MgO (n-type GaAs, with GaAs, MgO's edge is higher) | lab-measured | size of the conduction band offset 2.2 eV
Ga2O3 (sputtered Al2O3, type II, with Al2O3, Al2O3's edge is higher) | lab-measured | size of the conduction band offset 3.16 eV
SiO2 (amorphous, film, oxide thicker than 4.0 nm, approximate value, with Si) | lab-measured | size of the conduction band offset 3 eV